compound & method & shear modulus [GPa] \\
\hline
Cu (Fm-3m, fcc) & experiment & 46.8 \\
H2O (hexagonal ice, Hill average from single-crystal elastic constants, 257 K) & experiment & 3.53 \\